formula	quadrupole splitting (measured) [mm/s]
Ca0.4Fe1.6Si2O6 (pyroxene, Fe2+ at M2, synthetic, for Fe, 298 K)	1.719
TbCo2Fe2B (2c site, for Fe, 85 K)	1.024
Fe0.918C0.082 (martensite, Fe next-nearest neighbour to octahedral C, for Fe, 80 K)	0.04
FeO(OH) (goethite, size of 2 epsilon shift in magnetically ordered sextet, printed negative, for Fe, 77 K)	0.24
Fe2O3 (R-3c, hematite, weakly ferromagnetic state, for Fe, 4.2 K)	0.2
Fe1.67Ge (P63/mmc, β, B8_2 (Ni2In type), approximate, paramagnetic state, unresolved average over Fe sites, for Fe, 500 K)	0.5
FeSbO4 (tripuhyite, Fe3+ site, for Fe)	0.72
LuFe4B (6i site, for Fe, 77 K)	0.03
Fe3Al2(SiO4)3 (Ia-3d, almandine, for Fe)	3.66
NaFeF4 (amorphous, mean of distribution, vapour-deposited, for Fe, 298 K)	0.73
Mg0.9Fe0.1SiO3 (garnet, octahedral Fe2+; quenched from 18 GPa, 1800 C, for Fe, 298 K)	1.39
Fe6(OH)12CO3 (green rust one, GR1(CO3), Fe(II) site D2; interlayer water omitted from formula, for Fe, 78 K)	2.64
ZrFe2 (Fd-3m, cubic Laves, second of two magnetic subspectra, for Fe, 298 K)	0.1
Au2Mn (for Au, 4.2 K)	1.45
Y0.84Sr2.16Cu2.77Fe0.01(SO4)0.22O6.12 (Pmmm, species D', 13% of spectral area, for Fe, 298 K)	1.33
KFe3(SO4)2(OH)6 (powder, jarosite, K-rich natural mineral, Chino mine, for Fe, 77 K)	1.28
Fe2SiO4 (Pnma, fayalite (olivine), Fe2+ at M1 site; natural, 97 mol% fayalite, for Fe, 546 K)	2.548
Gd2Fe14C (8j2 site, for Fe, 4.2 K)	0.32
Fe5Zn21 (F-43m, Γ1, site C, approximate, for Fe, 298 K)	0.22
LaIr2 (for Ir)	3.86
Fe6.2Mg0.8Si8O22(OH)2 (amphibole, octahedral Fe2+, area fraction 0.69, for Fe, 298 K)	2.79
FeTe2 (Pnnm, marcasite, for Fe, 298 K)	0.5
Fe2F5(H2O)7 (Fe2+ in Fe(OH2)6 octahedra, for Fe, 76 K)	3.527
Pb3.5FeSn4Sb2S13.5 (incaite, Sn2+ site, for Sn, 298 K)	0.98